Laboratory data

compound, source, density [g/cm³]
"W (bcc, calculated from lattice constant, 293 K)", experimental, 19.26
"Al2O3 (ceramic, hot pressed, 99.9% dense)", experimental, 3.97
Na2BeSi2O6 (chkalovite), experimental, 2.6
"CuTe (Pmmn, vulcanite, calculated from X-ray cell)", experimental, 7.1
"Zr (bcc, 1525 K)", experimental, 6.405
UPb (298 K), experimental, 13.7
"ZnMoO4(H2O)2 (P21, calculated from unit cell)", experimental, 3.36
MnSO4(H2O)1, experimental, 3
"ThSe2 (orthorhombic, 298 K)", experimental, 8.5
"Fe0.929O (Fm-3m, rock-salt)", experimental, 5.643
KFe(SO4)2(H2O)12 (cubic), experimental, 1.83
"Pb3Sb(SO4)(AsO4)(OH)6(H2O)3 (mallestigite, hexagonal, calculated from X-ray cell)", experimental, 4.91
PuP (100% theoretical density), experimental, 9.9
Ho2O3 (bcc), experimental, 8.36
"As (yellow (As4), cubic, 298 K)", experimental, 1.97
"Zr5Si3 (hexagonal, theoretical density)", experimental, 5.88